Measured properties

When Cr2GeC (MAX phase) is measured, the bulk modulus is 182 GPa.

Researchers measured KCl (isothermal, 600 K) and found that its bulk modulus is 13.4 GPa.

Researchers measured Rh and found that its bulk modulus is 287 GPa.

When MgSiO3 (Pnma, perovskite (GdFeO3 type), Hill average) is measured, the bulk modulus is 246.4 GPa.

When GaN (4-coordinated) is measured, the bulk modulus is 189 GPa.

When Al2SiO4F2 (topaz, Reuss value from single-crystal elastic constants, 293 K) is measured, the bulk modulus is 170.1 GPa.

When Dy (isothermal) is measured, the bulk modulus is 40.3 GPa.

Researchers measured NiO (early compression data re-corrected with NaCl pressure scale) and found that its bulk modulus is 170 GPa.

When Al (Fm-3m, fcc, adiabatic, 4 K) is measured, the bulk modulus is 79.4 GPa.

When NaBr (Fm-3m, NaCl type, mean cation polyhedral modulus, equals crystal's by symmetry) is measured, the bulk modulus is 20 GPa.

When Ag (Fm-3m, polycrystal, fcc) is measured, the bulk modulus is 103 GPa.

When Mg(OH)2 (brucite, 298 K) is measured, the bulk modulus is 41.5 GPa.

When SiO2 (P42/mnm, powder, stishovite, isothermal, assumed K' = 5.0) is measured, the bulk modulus is 281 GPa.

Researchers measured (Mg0.85Fe0.11)2SiH0.16O4 (Fd-3m, hydrous ringwoodite (γ), hydrous, 1.0 wt% H2O, adiabatic, finite strain fit, 298 K) and found that its bulk modulus is 177 GPa.

When TiO2 (P42/mnm, rutile) is measured, the bulk modulus is 230 GPa.

Researchers measured Ni67Al25Co8 (from single-crystal elastic moduli) and found that its bulk modulus is 189 GPa.

Researchers measured Ir (cubic, 298 K) and found that its bulk modulus is 370.37 GPa.

When Pd (from cubic single-crystal elastic constants, 300 K) is measured, the bulk modulus is 193.1 GPa.

Researchers measured ZnAl2O4 (Fd-3m, spinel, isothermal, second-order Birch-Murnaghan fit, 298 K) and found that its bulk modulus is 207 GPa.

Researchers measured InTe (6-coordinate) and found that its bulk modulus is 69.7 GPa.

Researchers measured FeO (Fm-3m, NaCl type, nonstoichiometric FexO, independent of x; isothermal, with pressure derivative 4, 298 K) and found that its bulk modulus is 146 GPa.

Researchers measured NaCl (polycrystal, cubic, polycrystalline average calculated from single-crystal elastic data, 293 K) and found that its bulk modulus is 25 GPa.

When Mo3Al2C (P4132, polycrystal, β-Mn type, 298 K) is measured, the bulk modulus is 221 GPa.

Researchers measured Re and found that its bulk modulus is 370 GPa.

Researchers measured Fe0.943O (adiabatic, 298 K) and found that its bulk modulus is 154.8 GPa.

When CuLaO2 (R-3m, powder, delafossite, rhombohedral) is measured, the bulk modulus is 154 GPa.

When RbCdF3 (Pm-3m, perovskite (cubic), adiabatic, 298 K) is measured, the bulk modulus is 61.4 GPa.

When Ti2AlN is measured, the bulk modulus is 169 GPa.

Researchers measured Rh and found that its bulk modulus is 271.96 GPa.

Researchers measured Cd (isothermal, 298 K) and found that its bulk modulus is 47.304 GPa.

Researchers measured V (298 K) and found that its bulk modulus is 155 GPa.

Researchers measured KNbO3 (orthorhombic, isothermal, Murnaghan fit up to 12 GPa, 300 K) and found that its bulk modulus is 143 GPa.